By experiment, one obtains for CoPt (tetragonal, 298 K) a saturation magnetisation of 1.01 T.